Values from experiment

## Dy (P63/mmc, hcp, 293 K)
Measured results
longitudinal speed of sound: 2960 m/s

## Cd3P2 (polycrystal)
Measured results
longitudinal speed of sound: 4150 m/s

## W
Measured results
longitudinal speed of sound: 5183 m/s

## Cu (sheet, grade M-1)
Measured results
longitudinal speed of sound: 4660 m/s